[experimental] BeCl2 (orthorhombic β, 298 K): formation enthalpy = -496 kJ/mol
[experimental] BeO (298 K): formation enthalpy = -609 kJ/mol
[experimental] MgSeO3(H2O)6 (298.15 K): formation enthalpy = -2710 kJ/mol
[experimental] Ag2SeO4 (298 K): formation enthalpy = -420 kJ/mol
[experimental] Ag2FeSnS4 (298 K): formation enthalpy = -345 kJ/mol
[experimental] GaI3 (298 K): formation enthalpy = -239 kJ/mol
[experimental] CrI2: formation enthalpy = -159 kJ/mol
[experimental] Ba(IO3)2(H2O) (C2/c, 298 K): formation enthalpy = -1340 kJ/mol